Experimental results

KB5O8(H2O)4 (at 600 nm, along b, 298 K) | measured | refractive index 1.4
Fe4(PO4)3(OH)3(H2O)12 (at 589 nm, cacoxenite, least principal value) | measured | refractive index 1.6
RbH2PO4 (at 750 nm, tetragonal, in the basal plane) | measured | refractive index 1.5
AgGaS2 (I-42d, at 2000 nm, along c) | measured | refractive index 2.4
Si (at 632.8 nm) | measured | refractive index 3.9
CaCO3 (at 397 nm, aragonite, middle principal value) | measured | refractive index 1.7
InSb (F-43m, zincblende, at band-gap photon energy, approximate, 298 K) | measured | refractive index 4
Cu2Cl(OH)3 (P21/m, at 589 nm, botallackite, middle principal value) | measured | refractive index 1.8
UO4(H2O)4 (at 589 nm, greatest principal value) | measured | refractive index 1.7
Ca5Si2O7(CO3)2 (P21/c, at 589 nm, tilleyite, middle principal value) | measured | refractive index 1.6
Cd(ClO4)2(H2O)6 (at 589 nm, least principal value) | measured | refractive index 1.5
NH4VO3 (at 589 nm, middle principal value) | measured | refractive index 1.9
Mg2(PO4)(OH) (at 589 nm, holtedahlite, natural sample, along c) | measured | refractive index 1.6
CdTe (at 10600 nm, cubic) | measured | refractive index 2.7
K2CO3 (P21/c, at 589 nm, monoclinic, least principal value) | measured | refractive index 1.4
SiO2 (at 589 nm, alpha-quartz, in the basal plane) | measured | refractive index 1.5
NaAlSiO4 (at 589 nm, nepheline, along c) | measured | refractive index 1.5
Nb (at 472 nm, bulk sample) | measured | refractive index 2.3
RbF (Fm-3m, at 589 nm, NaCl structure, 298 K) | measured | refractive index 1.4
SiO2 (amorphous, at 486.2 nm, fused quartz) | measured | refractive index 1.5
Cs2PtF6 (least principal value) | measured | refractive index 1.5
V2O5 (at 589 nm, greatest principal value) | measured | refractive index 2.9
KMgCl3(H2O)6 (at 589 nm, carnallite, greatest principal value) | measured | refractive index 1.5
Fe (at 668 nm, 298 K) | measured | refractive index 3.6